Experimental results

formula & method & work function [eV] \\
\hline
Zr (approximate mid-value of reported values) & experiment & 4 \\
Ag ((111) face) & experiment & 4.6 \\